Experimental results

Task: give the experimental result for Nd0.5Sr0.5MnO3 (charge-ordering transition at lower temperature).
Answer: Curie temperature 267 K

Task: give the experimental result for RbNiF3 (P63/mmc, 6H, ferrimagnetic ordering).
Answer: Curie temperature 139 K

Q: What Curie temperature has been measured for YFe2 (Laves phase, crystalline)?
A: 535 K.

Task: give the experimental result for YCo10.4V1.6 (I4/mmm, ThMn12 type).
Answer: Curie temperature 710 K

Q: What Curie temperature has been measured for GdNi5?
A: 28 K.

Q: What Curie temperature has been measured for Sm3Fe5O12 (garnet)?
A: 562 K.

Q: What Curie temperature has been measured for Mn3CuN?
A: 143 K.

Task: give the experimental result for La0.7Ca0.3MnO3.
Answer: Curie temperature 245 K

Task: give the experimental result for RuCa2PrCu2O8 (weak-ferromagnetic ordering, approximate, oxygen-annealed).
Answer: Curie temperature 47 K

Task: give the experimental result for SmFe4P12 (polycrystal, filled skutterudite).
Answer: Curie temperature 1.6 K

Task: give the experimental result for MgFe2O4 (spinel, partly inverted, 10% of Mg on A sites).
Answer: Curie temperature 713 K

Q: What Curie temperature has been measured for EuS0.9948Br0.0052 (Fm-3m, rock-salt)?
A: 27 K.

Q: What Curie temperature has been measured for ThFe3H1.7 (approximate hydrogen content)?
A: 386 K.

Task: give the experimental result for Pr0.5Ba0.5MnO3.
Answer: Curie temperature 228 K

Q: What Curie temperature has been measured for Ni0.65Fe0.35?
A: 900 K.

Q: What Curie temperature has been measured for Ni0.65Au0.35 (amorphous, film, quench-condensed)?
A: 155 K.